| composition | unit cell, experimental |
|---|---|
| NaTaO3 (orthorhombic perovskite, Pcmn, 298 K) | a = 5.484 Å, b = 7.795 Å, c = 5.521 Å |
| Na2PbF6 (Na2SnF6 type) | a = 5.1 Å, b = 5.11 Å, c = 11.48 Å |
| CaSO4(H2O)2 (gypsum) | a = 5.68 Å, b = 15.18 Å, c = 6.29 Å |
| BPO4 (I-4, high-cristobalite type) | a = 4.33 Å |